By experiment, one obtains for SiO2 (amorphous, water diffusion, diffusivity assumed concentration independent, for H2O) a diffusion prefactor D0 of 1e-06 cm²/s.
Measurements on TiO2 (P42/mnm, rutile, for H, along c) yield a diffusion prefactor D0 of 0.0018 cm²/s.
Measurements on CsI (for Cs, 570 to 770 K) yield a diffusion prefactor D0 of 80 cm²/s.
By experiment, one obtains for Be (for Co, 1253 to 1493 K) a diffusion prefactor D0 of 27 cm²/s.
Measurements on Cu (dilute concentration, for H) yield a diffusion prefactor D0 of 0.0113 cm²/s.
By experiment, one obtains for Na3KAl4Si4O16 (nepheline, 4He, natural sample, for He) a diffusion prefactor D0 of 0.00363 cm²/s.
By experiment, one obtains for LiF (Fm-3m, NaCl type, for F, 853 to 1103 K) a diffusion prefactor D0 of 200 cm²/s.
Measurements on CoCr2O4 (spinel, for Co, 1273 to 1673 K) yield a diffusion prefactor D0 of 80 cm²/s.
By experiment, one obtains for Si0.7Ge0.3 (unstrained, for Ge) a diffusion prefactor D0 of 4.7 cm²/s.
Measurements on SiC (α, n-type, for Al, along c, 2003 to 2323 K) yield a diffusion prefactor D0 of 1.8 cm²/s.
By experiment, one obtains for Cu (for Cu, 1033 to 1333 K) a diffusion prefactor D0 of 0.78 cm²/s.
Measurements on Co (for Mn, 1424 to 1519 K) yield a diffusion prefactor D0 of 0.011 cm²/s.
By experiment, one obtains for Fe (Fm-3m, γ, A1, for Fe) a diffusion prefactor D0 of 0.2 cm²/s.
By experiment, one obtains for Al0.9884Zn0.0116 (polycrystal, for Zn, 613 to 893 K) a diffusion prefactor D0 of 0.25 cm²/s.
By experiment, one obtains for Fe0.8Ni0.2 (polycrystal, for Fe) a diffusion prefactor D0 of 18 cm²/s.
By experiment, one obtains for Fe (bcc, interstitial solute, for H) a diffusion prefactor D0 of 0.001 cm²/s.
Measurements on Si (for Se, 1273 to 1583 K) yield a diffusion prefactor D0 of 0.3 cm²/s.
By experiment, one obtains for CdS (high S pressure, via neutral S interstitials, for S) a diffusion prefactor D0 of 0.01 cm²/s.
Measurements on Si (for Ga, along [111], 1378 to 1633 K) yield a diffusion prefactor D0 of 3.6 cm²/s.
By experiment, one obtains for Al (dilute, for Cu, 623 to 903 K) a diffusion prefactor D0 of 0.15 cm²/s.
Measurements on BeO (for C) yield a diffusion prefactor D0 of 0.004 cm²/s.
Measurements on Zr (Im-3m, β (bcc), for O) yield a diffusion prefactor D0 of 0.98 cm²/s.
Measurements on MgO (for Cr, 1573 to 1973 K) yield a diffusion prefactor D0 of 0.00098 cm²/s.
By experiment, one obtains for Nb0.2Ti0.8 (chemical interdiffusion, smoothed against composition, for Nb, 1273 to 1863 K) a diffusion prefactor D0 of 0.0038 cm²/s.